Experiments find that LuRu2 (Laves) has a superconducting temperature of 0.9 K.
Experiment gives Sn3Sb2 a superconducting temperature of 4 K.
Experiment gives Hg3Li (P63/mmc, DO_19) a superconducting temperature of 1.7 K.
Experiments find that CaLaBaCu3O7 (polycrystal, tetragonal) has a superconducting temperature of 80 K.
Experiments find that YNi2B2C has a superconducting temperature of 15 K.
Experiments find that La3S4 has a superconducting temperature of 8.3 K.
Experiments find that YBa2Cu3O7 (printed as O7-x) has a superconducting temperature of 93 K.
Experiment gives Mo30Nb5Re30Ru30Zr5 (I-43m) a superconducting temperature of 5.3 K.
Experiment gives Ta (bcc) a superconducting temperature of 4.39 K.
Experiment gives Nb3Ga (argon arc-melted) a superconducting temperature of 15.6 K.
Experiment gives Ir2Y3 (Rh2Y3 type) a superconducting temperature of 1.61 K.
Experiments find that Y0.8Ca0.2Ba2Cu3O7 (ceramic, intragranular, nominal O7-δ, oxygenated 100 h, overdoped) has a superconducting temperature of 81.5 K.
Experiments find that MgB2 (sintered above 900 C) has a superconducting temperature of 40 K.
Experiments find that YBa2Cu3O6.97 (film, end of transition, onset 89 K, c-axis oriented laser-ablated film) has a superconducting temperature of 86.2 K.
Experiments find that U has a superconducting temperature of 0.2 K.
Experiments find that Nd1.3Ba1.7Cu3O7.14 (tetragonal 1-2-3, onset) has a superconducting temperature of 50 K.
Experiment gives Ti0.5Hf0.25Nb0.25 (homogenized and cold-worked 99.9%, approximate) a superconducting temperature of 6.8 K.
Experiment gives YBa2Cu3O6.8 a superconducting temperature of 83 K.
Experiments find that Nb2Be17 (rhombohedral) has a superconducting temperature of 1.47 K.
Experiment gives Nb3Ge (Pm-3n, A15, nominal composition, annealed at 1350 C, sample contains Nb5Ge3) a superconducting temperature of 5.8 K.
Experiment gives LiFeAs (P4/nmm, Cu2Sb type, stoichiometric, undoped) a superconducting temperature of 18 K.
Experiment gives PtAl2 (Fm-3m, CaF2 type) a superconducting temperature of 0.5 K.
Experiments find that Sn1.2Mo6Se8 (R-3, Chevrel) has a superconducting temperature of 6.8 K.
Experiment gives Mo6Se5Br3 a superconducting temperature of 7.1 K.
Experiments find that RbCs2C60 has a superconducting temperature of 32.9 K.
Experiment gives NbN (highest reported) a superconducting temperature of 16.5 K.
Experiment gives Ag4Ge (hcp) a superconducting temperature of 0.85 K.
Experiments find that Mo7Ir3 has a superconducting temperature of 6.8 K.
Experiments find that Tl2Ba2CaCu2O8 (Tl-2212, highest reported) has a superconducting temperature of 110 K.
Experiment gives Mo6Se8 a superconducting temperature of 6.2 K.
Experiments find that Rh0.2Zr0.8 has a superconducting temperature of 9 K.
Experiments find that Ga (γ) has a superconducting temperature of 7 K.